Measured properties

formula, source, unit cell
"FeNbO4 (P42/mnm, C4 (rutile) type)", experimental, "a = 4.69 Å, c = 3.06 Å"
"NdPtSb (P63mc, modified CaIn2-type)", experimental, "a = 4.53 Å, c = 7.87 Å"
"Cl (Cl type, oC8, below -102 C)", experimental, "a = 6.24 Å, b = 4.48 Å, c = 8.26 Å"
"Ni3Se4 (Fd-3m, trüstedite)", experimental, a = 9.94 Å
"GdCo2B2 (I4/mmm, body-centred tetragonal)", experimental, "a = 3.57 Å, c = 9.55 Å"
BaGeO3 (high-temperature form), experimental, "a = 4.58 Å, b = 5.68 Å, c = 12.76 Å"
"V0.98Ti0.02O2 (M1, 298 K)", experimental, "a = 5.76 Å, b = 4.53 Å, c = 5.38 Å"
PuI3 (PuBr3 type), experimental, "a = 4.33 Å, b = 13.95 Å, c = 9.96 Å"